Measured properties

Task: give the experimental result for MnPtSn (relative to BaSnO3 source at 78 K, for Sn, 78 K).
Answer: isomer shift 1.59 mm/s

Task: give the experimental result for CuFeS2 (I-42d, chalcopyrite, relative to metallic iron, for Fe, 80 K).
Answer: isomer shift 0.27 mm/s

Q: What isomer shift has been measured for Li0.5Mg0.2Cr1.25Fe1.117O4 (ceramic, spinel, against alpha-Fe, tetrahedral A site, for Fe, 77 K)?
A: 0.42 mm/s.

Task: give the experimental result for FeTiO3 (ilmenite, against metallic Fe at room temperature; ilmenite phase in lunar basalt, unheated, for Fe, 84 K).
Answer: isomer shift 1.18 mm/s

Task: give the experimental result for ErFe4B4 (R1+eFe4B4 tetragonal (eta phase), relative to iron at room temperature; approximate formula, slight rare-earth excess, for Fe, 300 K).
Answer: isomer shift 0.024 mm/s

Task: give the experimental result for Fe9O3(Si6O17)(OH)5 (P21/c, deerite, vs alpha-Fe; Fe2+-Fe3+ electron exchange doublet with splitting 1.86; natural sample, minor Mg, Al, for Fe, 295 K).
Answer: isomer shift 0.92 mm/s

Q: What isomer shift has been measured for EuAu5 (relative to EuF3/SmF3, 151Eu 21.6 keV, for Eu)?
A: -10.4 mm/s.

Q: What isomer shift has been measured for FeS2 (Pa-3, pyrite, relative to alpha-Fe, mineral in coal, for Fe, 298 K)?
A: 0.26 mm/s.

Q: What isomer shift has been measured for FeNb0.5W0.5O4 (Fe3+ doublet, two-doublet fit, relative to Rh matrix, for Fe, 573 K)?
A: 0.28 mm/s.

Q: What isomer shift has been measured for YBa2Cu3O7 (relative to Fe metal at 300 K; dilute Fe dopant, site C (chain), oxygen content 7-δ, for Fe)?
A: -0.01 mm/s.

Task: give the experimental result for SnO (black, relative to SnO2, for Sn).
Answer: isomer shift 2.71 mm/s

Task: give the experimental result for Co(NH3)6FeCl6 (against metallic iron, for Fe, 78 K).
Answer: isomer shift 0.5 mm/s

Q: What isomer shift has been measured for CsSnBr3 (perovskite, relative to BaSnO3, 119Sn-enriched, for Sn, 418 K)?
A: 4.23 mm/s.

Task: give the experimental result for CaFe3Si2O8(OH) (ilvaite, relative to iron metal; Fe(II) on B site, for Fe, 610 K).
Answer: isomer shift 0.73 mm/s

Q: What isomer shift has been measured for K3NpO2F5 (237Np, against NpO2, for Np, 4.2 K)?
A: -46 mm/s.

Q: What isomer shift has been measured for Mg0.44Fe0.20Ca0.36SiO3 (augite, against metallic iron, Fe2+ at M1 site, natural sample, for Fe, 77 K)?
A: 1.29 mm/s.

Task: give the experimental result for Eu (153Eu 103 keV line, absorber relative to Sm2O3 source, for Eu).
Answer: isomer shift 10.3 mm/s

Q: What isomer shift has been measured for (NH4)2OsCl6 (36.2 keV line of 189Os, relative to 189Ir metal source, for Os)?
A: 1.04 mm/s.

Task: give the experimental result for FeBr2 (relative to iron metal at room temperature, for Fe, 77 K).
Answer: isomer shift 1.22 mm/s

Task: give the experimental result for SrFe3Cr9O19 (2b site, relative to Rh, paramagnetic, for Fe, 295 K).
Answer: isomer shift 0.17 mm/s

Q: What isomer shift has been measured for (NH4)2TeI6 (against 125I/Cu, for Te, 80 K)?
A: 1.54 mm/s.

Task: give the experimental result for Fe2B (relative to α-Fe, approximate, for Fe, 300 K).
Answer: isomer shift 0.17 mm/s

Q: What isomer shift has been measured for ICl (relative to I in ZnTe, 127I, for I, 4.2 K)?
A: -0.6 mm/s.

Task: give the experimental result for FeNb0.6W0.4O4 (Fe2+ doublet, relative to Rh matrix, for Fe, 180 K).
Answer: isomer shift 1.03 mm/s

Task: give the experimental result for Mg0.914Fe0.076Al1.999O4 (Fd-3m, spinel, vs room-temperature alpha-iron; tetrahedral Fe2+, minor doublet; natural, unannealed, for Fe, 80 K).
Answer: isomer shift 1.06 mm/s

Q: What isomer shift has been measured for FeSb2O4 (schafarzikite, Fe2+, relative to metallic iron at 298 K, natural mineral, for Fe, 298 K)?
A: 1.08 mm/s.

Q: What isomer shift has been measured for (Mg0.99Fe0.01)3Si2O5(OH)4 (antigorite, against Fe metal; octahedral Fe3+, for Fe, 298 K)?
A: 0.36 mm/s.

Task: give the experimental result for Be (relative to alpha-Fe; dilute 57Fe source atoms in this host, sign converted to absorber convention, for Fe, 298 K).
Answer: isomer shift 0.12 mm/s

Task: give the experimental result for Co2.9Fe0.1S4 (against metallic Fe; tetrahedral Fe3+, for Fe, 298 K).
Answer: isomer shift 0.23 mm/s

Q: What isomer shift has been measured for Fe2O3 (α, 57Fe, against alpha-Fe at 300 K, for Fe)?
A: 0.365 mm/s.

Q: What isomer shift has been measured for Ru (powder, relative to ruthenium metal, for Ru)?
A: 0 mm/s.

Task: give the experimental result for Mg0.95Fe0.05SiO3 (perovskite, against Fe metal; Fe3+; quenched from 25 GPa, for Fe, 298 K).
Answer: isomer shift 0.44 mm/s